formula	density (measured) [g/cm³]
P (P2/c, violet phosphorus (Hittorf's, monoclinic, P2/n))	2.4
Mn3Al2Si3O12 (spessartite, natural mineral, specific gravity)	4.2
Pt3Fe (isoferroplatinum, calculated from X-ray cell)	18
SrCrF4 (I-4c2, X-ray density)	4.1
CuN3	3.3
Lu (293 K)	9.8
Ca(OH)2	2.2
Lu3Al5O12 (Ia-3d, garnet, Ce-doped)	6.7